Laboratory data

CaWO4 (293 K) was studied experimentally, and its density equals 6.062 g/cm³. As measured, HgS (cinnabar, specific gravity) is found to have a density of 8.1 g/cm³. As measured, Hg(CN)2 (given as specific gravity) is found to have a density of 4 g/cm³. P3N3Cl4Br2 (293 K) was studied experimentally, and its density equals 2.44 g/cm³.